| Compound | Band gap (eV) |
|---|---|
| xenon | 9.3 |
| Cu3YSe3 | 0.88 |